Reported measurements

compound	monoclinic angle β (measured) [°]
Se (γ-Se8 (monoclinic), P21/c setting, 293 K)	93.61